Reported measurements

By experiment, one obtains for HBr (Cmc21, IV) a ferroelectric Curie temperature of 89.75 K.
Measurements on PbSc0.5Nb0.5O3 (B-site disordered (Sc/Nb)) yield a ferroelectric Curie temperature of 400 K.
By experiment, one obtains for RbH2AsO4 a ferroelectric Curie temperature of 111 K.
By experiment, one obtains for (NH4)2BeF4 (improper, incommensurate to commensurate lock-in transition) a ferroelectric Curie temperature of 174 K.
By experiment, one obtains for Bi4Ti3O12 (Fmm2) a ferroelectric Curie temperature of 949 K.
By experiment, one obtains for SrTiO3 (18O isotope substituted for 16O) a ferroelectric Curie temperature of 23 K.
Measurements on PbFe0.5Mn0.25W0.25O3 (perovskite) yield a ferroelectric Curie temperature of 263 K.
By experiment, one obtains for Cd2Nb2O7 (pyrochlore) a ferroelectric Curie temperature of 185 K.
Measurements on LiTaO3 (approximate value) yield a ferroelectric Curie temperature of 900 K.
Measurements on SrGaF5 (SrAlF5 type) yield a ferroelectric Curie temperature of 605 K.
Measurements on Na0.4K0.6TaO3 yield a ferroelectric Curie temperature of 50 K.
Measurements on RbH2PO4 (approximate) yield a ferroelectric Curie temperature of 143 K.